Experimental results

Cd (hex) by measurement -> heat of fusion 6.2 kJ/mol
FeTiO3 (ilmenite) by measurement -> heat of fusion 90.8 kJ/mol
CaI2 (P-3m1) by measurement -> heat of fusion 41.84 kJ/mol
Co by measurement -> heat of fusion 15.51 kJ/mol
NiO by measurement -> heat of fusion 50.7 kJ/mol
NaAlSi3O8 (albite, mean of two reported values) by measurement -> heat of fusion 63.55 kJ/mol
Zr by measurement -> heat of fusion 19.2 kJ/mol
Na2TiO3 by measurement -> heat of fusion 70.691 kJ/mol